{"formula": "NaAlSi3O8 (low albite, mean over T1m tetrahedron, Ramona, for Si-O)", "source": "lab-measured", "bond length [Å]": 1.61}
{"formula": "NbPS (Immm, powder, for Nb-P)", "source": "lab-measured", "bond length [Å]": 2.58}
{"formula": "Pt (Fm-3m, fcc, stated for (111) surface, for Pt-Pt, 4 K)", "source": "lab-measured", "bond length [Å]": 2.78}
{"formula": "Al (fcc, given as atomic diameter, for Al-Al)", "source": "lab-measured", "bond length [Å]": 2.862}
{"formula": "Eu2SiO4 (P21/c, α, monoclinic P21/c, average over 8-coordinate Eu1 site, for Eu-O)", "source": "lab-measured", "bond length [Å]": 2.62}
{"formula": "ReO3 (Pm-3m, ReO3 type, for Re-O)", "source": "lab-measured", "bond length [Å]": 1.867}
{"formula": "SbF5 (terminal F, average, for Sb-F)", "source": "lab-measured", "bond length [Å]": 1.82}
{"formula": "In2Se3 (crystalline, for In-Se)", "source": "lab-measured", "bond length [Å]": 2.58}
{"formula": "Na6MnCl8 (Fm-3m, powder, Mg6MnO8 type, for Mn-Cl, 300 K)", "source": "lab-measured", "bond length [Å]": 2.568}
{"formula": "PbFCl (P4/nmm, PbFCl type, for Pb-F)", "source": "lab-measured", "bond length [Å]": 2.52}
{"formula": "Eu5Mg65Zn30 (amorphous, asymmetric line shape analysis, for Eu-Zn, 200 K)", "source": "lab-measured", "bond length [Å]": 3.42}
{"formula": "FeGe2 (amorphous, film, Fe edge, fit assuming only Ge neighbours, for Fe-Ge, 77 K)", "source": "lab-measured", "bond length [Å]": 2.38}
{"formula": "Zr (shorter of two sets, 6 neighbours, for Zr-Zr)", "source": "lab-measured", "bond length [Å]": 3.18}
{"formula": "PuTe (Fm-3m, NaCl type, for Pu-Te)", "source": "lab-measured", "bond length [Å]": 3.09}
{"formula": "CuAlO2 (R-3m, delafossite, for Cu-O)", "source": "lab-measured", "bond length [Å]": 1.861}
{"formula": "CaCO3 (Pnma, aragonite, average, for C-O)", "source": "lab-measured", "bond length [Å]": 1.282}
{"formula": "Ti (α, hcp, for Ti-Ti, 298 K)", "source": "lab-measured", "bond length [Å]": 2.8956}
{"formula": "Cr2Te3 (P-31c, powder, Cr(1) site, for Cr-Te, 293 K)", "source": "lab-measured", "bond length [Å]": 2.71}
{"formula": "BaS (for Ba-S)", "source": "lab-measured", "bond length [Å]": 3.175}
{"formula": "N2H5N3 (P21/c, mean within azide group, for N-N)", "source": "lab-measured", "bond length [Å]": 1.17}
{"formula": "Er (hexagonal, to closest atom out of basal plane, for Er-Er)", "source": "lab-measured", "bond length [Å]": 3.47}
{"formula": "KHSeO4 (mean Se-O to non-hydroxyl oxygen, for Se-O)", "source": "lab-measured", "bond length [Å]": 1.611}
{"formula": "NiS (R3m, millerite, natural crystal, about 1.6% Fe and 0.4% Co on Ni site, for Ni-S)", "source": "lab-measured", "bond length [Å]": 2.263}
{"formula": "Be (for Be-Be)", "source": "lab-measured", "bond length [Å]": 2.23}
{"formula": "IrAs2 (P21/c, arsenopyrite type, for As-As, 298 K)", "source": "lab-measured", "bond length [Å]": 2.48}
{"formula": "ZnBr2 (tetrahedral metal coordination, for Zn-Br)", "source": "lab-measured", "bond length [Å]": 2.415}
{"formula": "CoCl2 (CdX2 type, for Co-Cl)", "source": "lab-measured", "bond length [Å]": 2.508}
{"formula": "C (amorphous, prepared from polyfurfuryl alcohol resin, for C-C)", "source": "lab-measured", "bond length [Å]": 1.425}
{"formula": "XeF4 (P21/c, shorter of two inequivalent Xe-F bonds, for Xe-F)", "source": "lab-measured", "bond length [Å]": 1.932}
{"formula": "V4O7 (Magnéli, triclinic metallic phase, V3-V3 sites, metallic phase, for V-V, 298 K)", "source": "lab-measured", "bond length [Å]": 2.79}
{"formula": "PtAs2 (pyrite type, for Pt-As, 298 K)", "source": "lab-measured", "bond length [Å]": 2.494}
{"formula": "MoCl4 (β, terminal Cl, for Mo-Cl)", "source": "lab-measured", "bond length [Å]": 2.2}